By experiment, one obtains for C (graphite, average coefficient, along c) a linear thermal expansion coefficient of 27 10⁻⁶/K.

By experiment, one obtains for HfB2 (ceramic, mean up to the given temperature) a linear thermal expansion coefficient of 5.3 10⁻⁶/K.